Reported measurements

formula	elastic constant C33 (experimental) [GPa]
SiO2 (α-quartz)	107.7
Ba2Si2TiO8 (fresnoite, 298 K)	100
Ti	181
CdS (hexagonal)	93.6